Experimental results

- Bi2Sr2CaCu2O8 (oxygen content 8+delta): superconducting temperature (lab-measured) 88.5 K